According to lab measurements, Mg(NO3)2(H2O)6 (congruent melting) has a heat of fusion of 41 kJ/mol.
In the laboratory, Ga shows a heat of fusion of 5.577 kJ/mol.
According to lab measurements, BeI2 has a heat of fusion of 18 kJ/mol.
According to lab measurements, InI has a heat of fusion of 22 kJ/mol.
In the laboratory, BeO shows a heat of fusion of 80.8 kJ/mol.
According to lab measurements, Na3AlF6 has a heat of fusion of 107.28 kJ/mol.
In the laboratory, LiH shows a heat of fusion of 22.59 kJ/mol.
In the laboratory, Mn2SiO4 (orthorhombic) shows a heat of fusion of 88.7 kJ/mol.
According to lab measurements, W (Im-3m, bcc) has a heat of fusion of 50 kJ/mol.
In the laboratory, H2O (ice) shows a heat of fusion of 5.98 kJ/mol.
According to lab measurements, Xe (solid) has a heat of fusion of 2.293 kJ/mol.
According to lab measurements, TeO2 has a heat of fusion of 29 kJ/mol.
In the laboratory, V2O5 shows a heat of fusion of 65.08 kJ/mol.
According to lab measurements, Au has a heat of fusion of 12.77 kJ/mol.
According to lab measurements, Rh (fcc) has a heat of fusion of 26.59 kJ/mol.
According to lab measurements, Eu (cubic) has a heat of fusion of 9.21 kJ/mol.